Values from experiment

compound	cohesive energy (measured) [kJ/mol]
Na (standard sublimation enthalpy, 298 K)	109
Cs (standard enthalpy of atomization, 298 K)	78
Ta (Im-3m, A2 (bcc), enthalpy of sublimation at 298 K, 298 K)	782
Nb (heat of sublimation)	723
V (heat of sublimation)	515
Fe (heat of sublimation at 0 K, 0 K)	436
Ru (hcp, atomisation enthalpy at 298 K, 298 K)	602
Sn (standard enthalpy of atomization)	301
Lu (enthalpy of atomisation at 298 K, 298 K)	428
Na2Cr2O7 (enthalpy of atomisation at 298.15 K, 298.15 K)	4730
Al (standard enthalpy of atomization, not 0 K)	330
Cr (atomization enthalpy at 0 K, 0 K)	395
Al (standard enthalpy of atomisation from standard state, not 0 K)	330
B (enthalpy of sublimation, 298 K)	578
Th (Fm-3m, face-centered cubic, enthalpy of vaporization at 298 K, 298 K)	597
Rb (energy of sublimation)	82
Pd (enthalpy of atomisation at 298 K, not 0 K, 298 K)	377
Hf (standard enthalpy of atomisation)	669
Au (atomization enthalpy at 298 K, not 0 K, 298 K)	368
Mg (sublimation enthalpy at 298 K, 298 K)	150
Pu (atomization enthalpy at 298 K, 298 K)	352
Tm (heat of sublimation at 25 C, 298 K)	232
Cs	78
As (enthalpy of atomization)	287